Measured properties

When NiTiO3 (dilute Fe probe, for Fe, 4.2 K) is measured, the quadrupole splitting is 0.42 mm/s.
Researchers measured Fe1.05Te (Fe1 sites in second shell around excess Fe2 (Fe1/2), four-doublet fit, for Fe, 298 K) and found that its quadrupole splitting is 0.29 mm/s.
Researchers measured Na2Fe(CN)5NO(H2O)2 (for Fe, 298 K) and found that its quadrupole splitting is 1.7 mm/s.
Researchers measured FeCO3 (siderite, natural mineral in paleosol topsoil, for Fe, 85 K) and found that its quadrupole splitting is 2 mm/s.
Researchers measured USn3 (powder, for Sn) and found that its quadrupole splitting is 1.4 mm/s.
Researchers measured YBa2(Cu0.985Fe0.015)3O7 (123, doublet 3, octahedral site, 9% area; oxygen content 7-δ, for Fe, 298 K) and found that its quadrupole splitting is 0.52 mm/s.
Researchers measured Mg0.676Fe0.521Al1.773Ti0.018O4 (Fd-3m, spinel, Fe3+, larger-area doublet, for Fe, 80 K) and found that its quadrupole splitting is 0.89 mm/s.
When Tm1.179Fe4B4 (for Fe, 300 K) is measured, the quadrupole splitting is 0.55 mm/s.
When FeN0.116 (martensite, Fe site, 2nd neighbour of N, for Fe, 80 K) is measured, the quadrupole splitting is 0.12 mm/s.
When SnSO4 (for Sn) is measured, the quadrupole splitting is 1.2 mm/s.
Researchers measured FeS2 (Pa-3, pyrite, natural pyrite in claystone, for Fe) and found that its quadrupole splitting is 0.63 mm/s.
When FeN0.102 (Fm-3m, austenite, Fe with two nearest N and N in second shell (ordered-model fit), for Fe) is measured, the quadrupole splitting is 0.95 mm/s.
When FeO (for Fe) is measured, the quadrupole splitting is 0.55 mm/s.
Researchers measured Na2Fe(CN)5NO (for Fe) and found that its quadrupole splitting is 1.8 mm/s.
When FeCl2(H2O)2 (at low temperature, for Fe) is measured, the quadrupole splitting is 2.6 mm/s.
When SnF4 (for Sn, 77 K) is measured, the quadrupole splitting is 1.7 mm/s.
Researchers measured Fe2O3 (powder, α, magnetically split spectrum, for Fe, 298 K) and found that its quadrupole splitting is 0.21 mm/s.
Researchers measured Fe(OH)2 (P-3m1, CdI2 type, e2qQ/2 from magnetic spectrum, for Fe, 4.2 K) and found that its quadrupole splitting is 3.1 mm/s.
When SnO (for Sn, 295 K) is measured, the quadrupole splitting is 1.4 mm/s.
Researchers measured FeS2 (for Fe) and found that its quadrupole splitting is 0.6 mm/s.
Researchers measured Fe2O3 (alpha, magnetically split, for Fe, 300 K) and found that its quadrupole splitting is 0.2 mm/s.
Researchers measured FePO4(H2O)4 (for Fe, 163 K) and found that its quadrupole splitting is 0.66 mm/s.
When TbCo3FeB (6i site, for Fe, 85 K) is measured, the quadrupole splitting is 1.2 mm/s.
Researchers measured KAu(CN)2 (for Au, 4.2 K) and found that its quadrupole splitting is 10 mm/s.
Researchers measured FeZn13 (powder, zeta, monoclinic, for Fe) and found that its quadrupole splitting is 0.15 mm/s.
Researchers measured SrFe3Cr9O19 (4f2 site, paramagnetic, for Fe, 467 K) and found that its quadrupole splitting is 0.38 mm/s.
When Fe7C3 (film, magnetically split sextet; site with 184 kOe, for Fe, 298 K) is measured, the quadrupole splitting is 0.19 mm/s.
Researchers measured K4Sn(HPO3)3 (for Sn) and found that its quadrupole splitting is 1.7 mm/s.
When TiFe2 (P63/mmc, MgZn2 type, 2a and 6h sites, paramagnetic, for Fe, 298 K) is measured, the quadrupole splitting is 0.4 mm/s.
When BaFe11.5Mn0.5O19 (powder, hexaferrite, 4f1 site, magnetic sextet, for Fe, 300 K) is measured, the quadrupole splitting is 0.2 mm/s.
When Mn0.97Fe0.03Te2 (Pa-3, powder, pyrite, for Fe, 293 K) is measured, the quadrupole splitting is 1.3 mm/s.
When BaFe11.5Mn0.5O19 (powder, hexaferrite, 2b site, magnetic sextet, for Fe, 300 K) is measured, the quadrupole splitting is 2.1 mm/s.